Experimental results

Si (from fit to gap versus temperature, 300 K) | experimental | temperature slope of the gap -0.25 meV/K
GaSb (direct gap, optical absorption, 10 to 300 K) | experimental | temperature slope of the gap -0.37 meV/K